By experiment, one obtains for PbCuNd(CO3)3(OH)(H2O)1.5 (Pnma, schuilingite-(Nd), calculated from X-ray cell) a density of 4.59 g/cm³.

Measurements on CdCr2S4 (Fd-3m, spinel, 298 K) yield a density of 4.243 g/cm³.

Measurements on MgCl2 (298 K) yield a density of 2.33 g/cm³.

Measurements on Al4SiO8 (mullite, white fused mullite, 77.7% Al2O3) yield a density of 3.08 g/cm³.

By experiment, one obtains for CaCN2 (rhombohedral, 293 K) a density of 2.29 g/cm³.

By experiment, one obtains for Sn (white tin, 288 K) a density of 7.29 g/cm³.

Measurements on BeO (whisker, given as specific gravity, 298 K) yield a density of 3 g/cm³.

By experiment, one obtains for CuS (covellite) a density of 4.61 g/cm³.